By experiment, one obtains for Co1.9V1.1O4 (Fd-3m, spinel) a unit cell of a = 8.379 Å.
By experiment, one obtains for LiFePO4(OH) (tavorite) a unit cell of a = 5.35 Å, b = 7.291 Å, c = 5.117 Å.
Measurements on CaMg(UO2)(CO3)3(H2O)12 (swartzite) yield a unit cell of a = 11.08 Å, b = 14.634 Å, c = 6.439 Å.
Measurements on K5Nd(MoO4)4 (R-3m, palmierite, hexagonal axes) yield a unit cell of a = 5.96 Å.
By experiment, one obtains for CdSe (cubic) a unit cell of a = 6.081 Å.
Measurements on CoGa (Pm-3m, CsCl (B2) type) yield a unit cell of a = 2.87 Å.
By experiment, one obtains for MnCl2(H2O)2 (monoclinic, CoCl2·2H2O type, 298 K) a unit cell of a = 7.406 Å.
By experiment, one obtains for AuYb (Pm-3m, CsCl type, 298 K) a unit cell of a = 3.563 Å.
By experiment, one obtains for FeTi (Pm-3m, CsCl structure, 298 K) a unit cell of a = 2.977 Å.
By experiment, one obtains for Au9In4 (P-43m, powder, high-temperature form, Cu9Al4 type) a unit cell of a = 9.843 Å.
Measurements on Mo0.61C0.39 (hexagonal close-packed Mo lattice, nominal alloy carbon content) yield a unit cell of a = 3.004 Å, c = 4.725 Å.
By experiment, one obtains for CsPF6 (powder, cubic) a unit cell of a = 8.218 Å.